composition & method & unit cell \\
\hline
LaOCl (298 K) & experiment & a = 4.119 Å, c = 6.883 Å \\
Rb3CeF6 (Fm-3m, cubic) & experiment & a = 9.42 Å \\
MgPtF6 (R-3, LiSbF6 type) & experiment & a = 5 Å, c = 13.59 Å \\
InAs (cubic) & experiment & a = 6.06 Å \\
NpO2B8O11(OH)4 & experiment & a = 6.443 Å, b = 16.705 Å, c = 10.984 Å \\
SiC (10H2 (cchhh stacking)) & experiment & a = 3.079 Å \\
V11Ge8 (orthorhombic) & experiment & a = 13.41 Å, b = 16.09 Å, c = 5.02 Å \\
Cu2GeS3 (tetragonal, low-temperature allotrope) & experiment & a = 5.327 Å, c = 5.215 Å \\
FeTiO3 (ilmenite) & experiment & a = 5.08 Å, c = 14.08 Å \\
Ca0.5Cd0.5(OH)2 (P-3m1, brucite type) & experiment & a = 3.5 Å, c = 4.83 Å \\
Fe3V3C (Fd-3m, η carbide, Fe3W3C type) & experiment & a = 10.897 Å \\
Na2Pt(OH)6 (P-31m, Li2Pt(OH)6 type) & experiment & a = 5.831 Å, c = 4.755 Å \\
Al45Cr7 (monoclinic) & experiment & c = 10.955 Å \\
MnS (F-43m, β, B3) & experiment & a = 5.606 Å \\
Hg2Cl2 (calomel, face-centred tetragonal cell) & experiment & a = 6.3 Å, c = 10.88 Å \\
LiCrO2 (O3) & experiment & a = 2.9 Å, c = 14.43 Å \\
LuFeMnO4 (R-3m, (1,1)-type) & experiment & a = 3.445 Å \\
NH4I (P4/nmm, tetragonal (B25), low-temperature phase, below -42.5 °C) & experiment & a = 6.18 Å, c = 4.37 Å \\
Yb2Si2O7 (keiviite-(Yb), thortveitite type, natural mineral, some Y substitution) & experiment & a = 6.84 Å, b = 8.916 Å, c = 4.745 Å \\
TiC0.50 (298 K) & experiment & a = 4.298 Å \\
CeOs2 (Fd-3m, C15 Cu2Mg type) & experiment & a = 7.593 Å \\
Ce2S3 (I-43d, deficit Th3P4 type) & experiment & a = 8.634 Å \\
CaNiBN (tetragonal) & experiment & a = 3.532 Å \\
RbHg(NO2)3 (Pm-3m, perovskite) & experiment & a = 5.45 Å \\